[measured] BaCO3 (Pnma, witherite): density = 4.314 g/cm³
[measured] SiO: density = 2.23 g/cm³
[measured] Gd: density = 7.94 g/cm³
[measured] TiOCl2 (298 K): density = 2.45 g/cm³
[measured] Mn19.25Pd57.75P23 (amorphous): density = 9.03 g/cm³
[measured] Cs2CrO4 (orthorhombic, 298 K): density = 4.237 g/cm³
[measured] CaSO4(H2O)2 (gypsum, from specific gravity of mineral): density = 2.3 g/cm³
[measured] K3Li2Nb5O15 (tetragonal tungsten bronze): density = 4.3 g/cm³
[measured] Cr2Zr: density = 6.8 g/cm³
[measured] Mg (P63/mmc, hcp, 99.9% Mg, 293 K): density = 1.74 g/cm³
[measured] Rb4Sn5P4Se20 (trigonal, directly measured density): density = 4.64 g/cm³
[measured] K2Sr(PO3)4 (I-4, tetragonal): density = 2.838 g/cm³
[measured] Al2O3 (R-3c, ceramic, corundum, high alumina, >99.7% pure, 3.6 um grains): density = 3.98 g/cm³
[measured] B: density = 2.47 g/cm³
[measured] Cu2S (high-chalcocite, hexagonal, form II, 425 K): density = 5.786 g/cm³
[measured] Al2O3 (R-3c, sapphire, 293 K): density = 3.98 g/cm³
[measured] Ag1.55Cu0.45S (jalpaite (III), tetragonal, 298 K): density = 6.8455 g/cm³
[measured] CoSeO4(H2O)5: density = 2.51 g/cm³
[measured] MgSiO3 (monoclinic crystals, 298 K): density = 3.192 g/cm³
[measured] Ca2B6O11(H2O)13 (P21/c, inyoite, 293 K): density = 1.875 g/cm³
[measured] Na16Mn25Al8(PO4)30 (manitobaite, monoclinic): density = 3.628 g/cm³
[measured] Fe2O3 (R-3c, hematite): density = 5.25 g/cm³
[measured] Pb5Sb2S8 (geocronite): density = 6.4 g/cm³
[measured] P2O5 (O′ (orthorhombic)): density = 2.89 g/cm³
[measured] TlSmSe2 (monoclinic): density = 6.94 g/cm³
[measured] BeB12: density = 2.342 g/cm³
[measured] Rh (Fm-3m, fcc): density = 12.45 g/cm³
[measured] SbSI: density = 5.2 g/cm³
[measured] Ru (at STP): density = 12.37 g/cm³
[measured] Cu (commercial purity, typical value): density = 8.91 g/cm³
[measured] Bi7Te3 (R-3m, hedleyite, calculated from X-ray cell): density = 8.93 g/cm³
[measured] Cu2S (orthorhombic crystals): density = 5.6 g/cm³